Reported measurements

| formula | superconducting temperature [K], experimental |
|---|---|
| V3Si (approximate value) | 17 |
| Ba2EuCu3O7 (one rounded value for the whole rare-earth series) | 90 |
| SnMo6S8 (approximate value) | 12 |
| AsPd2 (hexagonal, low-temperature phase) | 0.6 |
| Tl2Ba2CaCu2O8 (film, Tl-2212, highest value, on MgO with DyBa2Cu3O7 buffer) | 106 |
| Ba8Si46 (clathrate, prepared under high pressure) | 8 |
| LiMo6S8 (Chevrel) | 5.5 |
| KMg2C60 (fcc, nominal composition, KCl by-product present) | 16 |